{"formula": "Zr (P63/mmc, hcp)", "source": "experimental", "Young's modulus [GPa]": 98}
{"formula": "SiC (ceramic, α, injection molded sintered, secant modulus, not corrected for porosity, 1523 K)", "source": "experimental", "Young's modulus [GPa]": 281}
{"formula": "W", "source": "experimental", "Young's modulus [GPa]": 403}
{"formula": "Au (isotropic)", "source": "experimental", "Young's modulus [GPa]": 78}
{"formula": "W (973 K)", "source": "experimental", "Young's modulus [GPa]": 373}
{"formula": "W2B5 (hexagonal)", "source": "experimental", "Young's modulus [GPa]": 790}
{"formula": "SiO2", "source": "experimental", "Young's modulus [GPa]": 96}
{"formula": "TiAl", "source": "experimental", "Young's modulus [GPa]": 170}